Reported measurements

| formula | electron–phonon coupling constant, measured |
|---|---|
| Nb (amorphous, tunnelling) | 0.8 |
| Sb2Te3 ((111) face, surface value, from Debye-Waller temperature dependence) | 0.08 |
| V (tunnelling) | 0.8 |
| Ti0.6Nb0.4 (McMillan) | 0.8 |
| Ru (from Tc with mu* = 0.13, McMillan) | 0.41 |
| CsOs2O6 (β-pyrochlore) | 0.77 |
| Mo (McMillan) | 0.41 |
| In0.27Tl0.73 (tunnelling) | 1.09 |
| Nb (empirical, from tunnelling and Tc data) | 0.97 |
| Hg (solid, empirical value) | 1.6 |
| BaPtSi3 (I4mm, BaNiSn3 type) | 0.5 |
| HfNbTaTiZr (bcc, McMillan) | 0.77 |
| Al (fcc, tunnelling) | 0.42 |
| Ca12Al14O33 (electride C12A7:e-, most free O2- ions replaced by electrons; from Tc with mu* assumed 0.2; approximate, McMillan) | 0.45 |
| Ag0.70Al0.30 | 0.305 |
| V (from Tc and Debye temperature, mu* = 0.13, McMillan) | 0.6 |